Laboratory data

Gd0.7Lu0.3 was studied experimentally, and its Curie-Weiss temperature equals 220 K.

Sc2MnRh5B2 (P4/mbm, ordered Ti3Co5B2 type, Curie-Weiss fit above 300 K) was studied experimentally, and its Curie-Weiss temperature equals 217 K.

PrTiO3 was studied experimentally, and its Curie-Weiss temperature equals -49 K.

Mo0.99Fe0.01 (Im-3m, bcc) was studied experimentally, and its Curie-Weiss temperature equals -4 K.

As measured, LaMnO3 (O-orthorhombic, fit above Jahn-Teller transition near 750 K) is found to have a Curie-Weiss temperature of 177 K.

FeO (970 to 1500 K) was studied experimentally, and its Curie-Weiss temperature equals -10 K.

As measured, Nd (P63/mmc, dhcp (ABAC), from slope below 145 K, along c) is found to have a Curie-Weiss temperature of 0 K.

DyFeSi3 was studied experimentally, and its Curie-Weiss temperature equals 82 K.

Na2Fe2F7 was studied experimentally, and its Curie-Weiss temperature equals -104 K.

As measured, YbAl3 (nonlinear inverse susceptibility, variable valency) is found to have a Curie-Weiss temperature of -300 K.

TiF3 (R-3c, VF3 type) was studied experimentally, and its Curie-Weiss temperature equals -10 K.

EuO (insulating, y about 0.000 in Eu(1+y)O) was studied experimentally, and its Curie-Weiss temperature equals 76.9 K.

As measured, Fe2O3 (α) is found to have a Curie-Weiss temperature of -2940 K.

As measured, EuZn2 (CaZn2 type) is found to have a Curie-Weiss temperature of 45 K.

As measured, NdOs4P12 (filled skutterudite, Curie-Weiss fit above 50 K) is found to have a Curie-Weiss temperature of -23 K.

Na2NiInF7 was studied experimentally, and its Curie-Weiss temperature equals -35 K.

As measured, TbIr2Si2 (P) is found to have a Curie-Weiss temperature of 13 K.

Fe0.06Co0.94As3 (Im-3, skutterudite) was studied experimentally, and its Curie-Weiss temperature equals -215 K.

As measured, TbMn4Al8 (I4/mmm, ThMn12 type) is found to have a Curie-Weiss temperature of 7 K.

As measured, CaBaCo4O7 (from high-temperature susceptibility) is found to have a Curie-Weiss temperature of -1720 K.

As measured, Fe0.1989Co0.8011Cl2 (along c) is found to have a Curie-Weiss temperature of 1.02 K.

MnTiO3 (I) was studied experimentally, and its Curie-Weiss temperature equals -210 K.

As measured, Nd3Cu4P4O2 (high-temperature fit) is found to have a Curie-Weiss temperature of -23 K.

As measured, TlMnF4(H2O) (powder, high-temperature Curie-Weiss fit) is found to have a Curie-Weiss temperature of -40 K.

As measured, PrN (Fm-3m, NaCl type) is found to have a Curie-Weiss temperature of 0 K.

As measured, Co2NbSn (Fm-3m, L2_1) is found to have a Curie-Weiss temperature of 124 K.

Mn3Zn0.5Co0.5N (Pm-3m, polycrystal, antiperovskite) was studied experimentally, and its Curie-Weiss temperature equals -22 K.

As measured, RbCuCl3 (C2, γ, in the basal plane) is found to have a Curie-Weiss temperature of -9 K.

NiCl2(H2O)6 (Curie-Weiss fit 13.8-20.4 K, along a|| (10.5 deg from a in ac plane)) was studied experimentally, and its Curie-Weiss temperature equals -7.5 K.

CrCl3 (210 to 690 K) was studied experimentally, and its Curie-Weiss temperature equals 24 K.

NdTi2Al20 (Fd-3m, CeCr2Al20 type, fit above 200 K, along [110]) was studied experimentally, and its Curie-Weiss temperature equals -65 K.

As measured, YbAgSe2 (polycrystal, ErAgSe2 type, Curie-Weiss fit 40-300 K) is found to have a Curie-Weiss temperature of -71.9 K.